Measured properties

In the laboratory, C (powder, graphite, graphitized thermal carbon black, for chlorobenzene, 373 K) shows a heat of adsorption of 10.8 kcal/mol.

In the laboratory, C (powder, graphite, isosteric, zero-coverage limit, graphitized carbon black, for Kr, 302 to 403 K) shows a heat of adsorption of 3.2 kcal/mol.

According to lab measurements, CoO (initial heat, slow chemisorption, for O2) has a heat of adsorption of 65 kcal/mol.

In the laboratory, W (film, initial heat, for CO2, 298 K) shows a heat of adsorption of 120 kcal/mol.

According to lab measurements, Pt ((100) face, M-H bond energy, relative to free H atoms, derived from H2 desorption energy, for H) has a heat of adsorption of 59 kcal/mol.

According to lab measurements, Ni ((110) face, for CO, 298 K) has a heat of adsorption of 33 kcal/mol.

In the laboratory, Mn2O3 (chemisorption, low coverage, surface pre-reduced in hydrogen, for H2, 298 K) shows a heat of adsorption of 44 kcal/mol.

In the laboratory, CoCl2 (zero surface coverage, for toluene, 323 to 353 K) shows a heat of adsorption of 11.8 kcal/mol.

According to lab measurements, Mn (film, initial heat, low coverage, evaporated film, for O2) has a heat of adsorption of 150 kcal/mol.

In the laboratory, Cu (film, chemisorption, low coverage, for C2H2, 298 K) shows a heat of adsorption of 19 kcal/mol.

In the laboratory, Pt (initial heat, per mole H2, for H2) shows a heat of adsorption of 25 kcal/mol.

According to lab measurements, Pd ((111) face, for CO) has a heat of adsorption of 30 kcal/mol.

In the laboratory, C (powder, graphite, graphitized carbon black, zero coverage, for N2) shows a heat of adsorption of 2.3 kcal/mol.

According to lab measurements, Pd ((111) face, low coverage, molecular adsorption, for CO) has a heat of adsorption of 34 kcal/mol.

According to lab measurements, Ni ((111) face, per H atom, relative to atomic H, 3-center site, for H) has a heat of adsorption of 63 kcal/mol.

According to lab measurements, Ir ((511) face, fcc, maximum, initial low coverage, for Xe) has a heat of adsorption of 7.2 kcal/mol.

According to lab measurements, Pd ((110) face, M-H bond energy, relative to free H atoms, derived from H2 desorption energy, for H) has a heat of adsorption of 64 kcal/mol.

In the laboratory, Pt (differential heat, dissociative chemisorption, for H2) shows a heat of adsorption of 30 kcal/mol.

In the laboratory, W (desorption energy, for O) shows a heat of adsorption of 130 kcal/mol.

According to lab measurements, Fe (film, chemisorption, low coverage, for N2, 298 K) has a heat of adsorption of 40 kcal/mol.

In the laboratory, Fe (film, chemisorption, low coverage, for H2, 298 K) shows a heat of adsorption of 32 kcal/mol.

According to lab measurements, Ni (chemisorption, for CO) has a heat of adsorption of 35 kcal/mol.

According to lab measurements, Co ((0001) face, M-H bond energy, relative to free H atoms, derived from H2 desorption energy, for H) has a heat of adsorption of 60 kcal/mol.

According to lab measurements, Ni ((100) face, initial, low coverage, for CO) has a heat of adsorption of 30 kcal/mol.

According to lab measurements, Cu ((111) face, for O) has a heat of adsorption of 103 kcal/mol.

According to lab measurements, W (non-dissociative adsorption, for CO, 1610 K) has a heat of adsorption of 118 kcal/mol.

According to lab measurements, Pd (Fm-3m, (111) face, fcc, for H) has a heat of adsorption of 62 kcal/mol.

In the laboratory, W (film, evaporated film, initial heat at zero coverage, for H2, 298 K) shows a heat of adsorption of 45 kcal/mol.

In the laboratory, Pd (initial heat of adsorption, for CO) shows a heat of adsorption of 43 kcal/mol.

In the laboratory, ZnO (van der Waals adsorption, for H2, 90 to 195 K) shows a heat of adsorption of 1 kcal/mol.

In the laboratory, Cr2O3 (initial heat, oxidized surface, for CO2, 298 K) shows a heat of adsorption of 18 kcal/mol.

In the laboratory, W (film, approximate value, for O2) shows a heat of adsorption of 190 kcal/mol.